Experimental results

## CaAl2Si3O10(H2O)3 (Cc, scolecite)
Measured results
density: 2.3 g/cm³

## C
Measured results
density: 2.2 g/cm³

## Be3Al2Si6O18 (beryl, flux-grown synthetic emerald, Cr-doped)
Measured results
density: 2.6 g/cm³

## Ca3Al2Si3O12 (Ia-3d, grossular, garnet, 99 mol% grossular, 298 K)
Measured results
density: 3.6 g/cm³

## Ir (fcc, 293 K)
Measured results
density: 23 g/cm³

## Cd(NO3)2(H2O)4
Measured results
density: 2.5 g/cm³

## PbSeO4 (P21/c, powder, α)
Measured results
density: 6.5 g/cm³

## Ca2Al(PO4)2(OH) (P21/m, bearthite)
Measured results
density: 3.2 g/cm³

## Ag2Te
Measured results
density: 8.3 g/cm³

## Pb3MgNb2O9 (perovskite, theoretical density)
Measured results
density: 8.1 g/cm³

## AsSe0.8 (amorphous, vitreous)
Measured results
density: 4.5 g/cm³

## HgS (black, cubic, 298 K)
Measured results
density: 7.7 g/cm³

## Zr0.88Y0.24O2.12 (Fm-3m, cubic, typically 12% yttria)
Measured results
density: 5.9 g/cm³

## Ir2P
Measured results
density: 16 g/cm³

## ScB12 (experimental density)
Measured results
density: 2.9 g/cm³

## K3Ce(SO4)3 (296 K)
Measured results
density: 3.2 g/cm³